## CdCl2 (hexagonal)
Lab-measured results
unit cell: a = 3.854 Å, c = 17.46 Å

## Li2MnO3
Lab-measured results
unit cell: a = 4.925 Å, b = 8.522 Å, c = 5.024 Å

## K3Mn2Cl7 (I4/mmm, powder, K3Mn2Cl7 type, tetragonal)
Lab-measured results
unit cell: a = 5.027 Å, c = 25.325 Å

## YFeO3 (distorted perovskite)
Lab-measured results
unit cell: a = 5.283 Å, b = 5.592 Å, c = 7.603 Å

## Ca3Fe2Sn3O12 (Ia-3d, garnet)
Lab-measured results
unit cell: a = 12.728 Å

## Rh3Pb2S2 (rhombohedral)
Lab-measured results
unit cell: a = 5.704 Å

## Pb3Bi2S6 (lillianite, minor Ag)
Lab-measured results
unit cell: a = 13.54 Å, b = 20.45 Å, c = 4.1 Å

## Fe3B7O13Cl (R3c, congolite)
Lab-measured results
unit cell: a = 8.612 Å, c = 21.065 Å

## Nd (Im-3m, bcc, high-temperature phase)
Lab-measured results
unit cell: a = 4.13 Å

## CuAlTe2 (I-42d, chalcopyrite)
Lab-measured results
unit cell: a = 5.967 Å, c = 11.8 Å

## K2Mn(SO4)2(H2O)4 (leonite type)
Lab-measured results
unit cell: b = 9.61 Å

## SiC (β, cubic)
Lab-measured results
unit cell: a = 4.358 Å

## NH4LiSO4 (high-temperature orthorhombic, Pmcn setting, 478 K)
Lab-measured results
unit cell: a = 5.299 Å, b = 9.199 Å, c = 8.741 Å

## GaO(OH) (diaspore type)
Lab-measured results
unit cell: a = 4.53 Å, b = 9.76 Å, c = 2.97 Å

## LiTaO3 (R3c, rhombohedral perovskite)
Lab-measured results
unit cell: a = 5.153 Å, c = 13.78 Å

## Pb8Na2(PO4)6 (P63/m, apatite)
Lab-measured results
unit cell: c = 7.19 Å

## BaCoP2O7
Lab-measured results
unit cell: a = 5.37 Å, b = 7.58 Å, c = 7.151 Å

## FeWO4 (monoclinic)
Lab-measured results
unit cell: a = 4.7 Å, b = 5.69 Å, c = 4.93 Å

## Na4Al3Si9O24Cl (marialite, 298 K)
Lab-measured results
unit cell: a = 12.064 Å, c = 7.514 Å

## K (bcc)
Lab-measured results
unit cell: a = 5.32 Å

## NaI(H2O)2
Lab-measured results
unit cell: a = 7.161 Å, b = 6.035 Å, c = 7.282 Å

## Bi2Rb (Fd-3m, C15)
Lab-measured results
unit cell: a = 9.609 Å

## Fe0.2Ni0.8 (fcc, 80% Ni, 298 K)
Lab-measured results
unit cell: a = 3.54 Å

## Ni(OH)2 (hexagonal)
Lab-measured results
unit cell: a = 3.114 Å, c = 4.617 Å